Measured properties

Measurements on KTeF5 (Pbcm, basal F2 site, for Te-F) yield a bond length of 1.96 Å.

Measurements on Al4.5Si1.5O9.75 (Pbam, 3/2-mullite, tetrahedral T-O1, mixed Al/Si site, average structure, for (Al,Si)-O) yield a bond length of 1.7 Å.

By experiment, one obtains for Mg3Si4O10(OH)2 (P-1, talc, mean of four, Si1 site, for Si-O) a bond length of 1.623 Å.

Measurements on CuSO4(H2O)5 (short equatorial bonds of elongated CuO6 octahedron, for Cu-O) yield a bond length of 1.97 Å.

Measurements on CaU2O7 (R-3m, axial U-O bond, for U-O) yield a bond length of 1.94 Å.

By experiment, one obtains for CrN (for Cr-N) a bond length of 2.07 Å.

By experiment, one obtains for ErBa2Cu3O6.99 (Pmmm, orthorhombic, Ba-O(5), O site mostly vacant, for Ba-O) a bond length of 2.889 Å.

Measurements on Na2S2 (P63/mmc, β, Li2O2 type, for S-S) yield a bond length of 2.13 Å.

By experiment, one obtains for Ce (Fm-3m, fcc, for Ce-Ce, 298 K) a bond length of 3.65 Å.

By experiment, one obtains for Pt2Br6(NH3)4 (Immm, for Pt-N) a bond length of 2.07 Å.

By experiment, one obtains for MoS2 (P63/mmc, 2H, bulk layers, derived from bulk coordinates, for Mo-S) a bond length of 2.422 Å.

Measurements on P2O5 (R3c, M-P2O5 (molecular lattice, P4O10 molecules), P(I)-O(II), bridging oxygen, for P-O) yield a bond length of 1.64 Å.